Mn0.476Mg0.833Fe1.691O4 (Fd-3m, spinel, cation ratio from starting oxides, oxygen content nominal) | experimental | unit cell a = 8.448 Å
Li5BiO5 (monoclinic) | experimental | unit cell a = 9.964 Å, b = 4.148 Å, c = 5.941 Å
LiMgAs (F-43m, MgAgAs type) | experimental | unit cell a = 6.181 Å
SrCr2Fe10O19 (P63/mmc, magnetoplumbite, along a, 298 K) | experimental | unit cell a = 5.857 Å